| composition | static permittivity, measured |
|---|---|
| Al2O3 (ceramic) | 9.2 |
| Al2O3 (ceramic, 99% alumina, at 1 GHz, 773 K) | 9.88 |